Task: give the experimental result for Al6Si2O13 (mullite, 298 K).
Answer: standard entropy 61 cal/(mol K)

Task: give the experimental result for ZnF2 (P42/mnm, rutile, 298 K).
Answer: standard entropy 17.6 cal/(mol K)

Task: give the experimental result for NbC0.98 (S(298.15 K) - S(0 K), 298.15 K).
Answer: standard entropy 8.29 cal/(mol K)

Q: What standard entropy has been measured for LuCl3(H2O)6 (heat capacity extrapolated from below about 260 K to 298 K, 298 K)?
A: 90.9 cal/(mol K).

Q: What standard entropy has been measured for VC0.88 (randomization entropy not included, 298.15 K)?
A: 6.61 cal/(mol K).

Q: What standard entropy has been measured for LaSe (298 K)?
A: 19.4 cal/(mol K).

Q: What standard entropy has been measured for VO2 (monoclinic, 298 K)?
A: 12.37 cal/(mol K).

Task: give the experimental result for TiO2 (P42/mnm, rutile, 298 K).
Answer: standard entropy 12 cal/(mol K)

Task: give the experimental result for K4Fe(CN)6(H2O)3 (298 K).
Answer: standard entropy 143 cal/(mol K)

Task: give the experimental result for FePO4(H2O)2 (298 K).
Answer: standard entropy 40.93 cal/(mol K)

Task: give the experimental result for Cd3As2 (tetragonal, 298 K).
Answer: standard entropy 49.5 cal/(mol K)

Task: give the experimental result for PbO (massicot, orthorhombic, 298 K).
Answer: standard entropy 16.1 cal/(mol K)

Task: give the experimental result for Rb (298.15 K).
Answer: standard entropy 18.1 cal/(mol K)

Q: What standard entropy has been measured for B (crystalline, 298.16 K)?
A: 1.4033 cal/(mol K).

Task: give the experimental result for Sr (fcc).
Answer: standard entropy 12.5 cal/(mol K)

Q: What standard entropy has been measured for AgIO3 (298 K)?
A: 35.7 cal/(mol K).